Measured properties

Q: What ferroelectric Curie temperature has been measured for LiNbO3 (approximate, congruent composition (48.6 mol% Li2O))?
A: 1100 °C.